Experimental results

When La (isothermal, 298 K) is measured, the pressure derivative of the bulk modulus is 2.863.

Researchers measured Ni3V2O8 (powder, orthorhombic kagome staircase, third-order Birch-Murnaghan fit, hydrostatic data to 7.6 GPa, 298 K) and found that its pressure derivative of the bulk modulus is 4.4.

When V3Ge (adiabatic, 298 K) is measured, the pressure derivative of the bulk modulus is 3.8.

When XeF2 (solid, 298 K) is measured, the pressure derivative of the bulk modulus is 5.8.

Researchers measured TeO2 (tetragonal) and found that its pressure derivative of the bulk modulus is 5.8.

Researchers measured NH4I (6-coordinate) and found that its pressure derivative of the bulk modulus is 4.2.

When MgSiO3 (perovskite, 298 K) is measured, the pressure derivative of the bulk modulus is 3.9.

Researchers measured NaCl (195 K) and found that its pressure derivative of the bulk modulus is 5.123.

Researchers measured AgCl (adiabatic bulk modulus) and found that its pressure derivative of the bulk modulus is 6.57.

Researchers measured MgAl2O4 (Fd-3m, spinel) and found that its pressure derivative of the bulk modulus is 4.18.

When Si is measured, the pressure derivative of the bulk modulus is 4.

Researchers measured H2O (ice VII/VIII, Birch-Murnaghan, extrapolated to zero pressure, 265 K) and found that its pressure derivative of the bulk modulus is 4.66.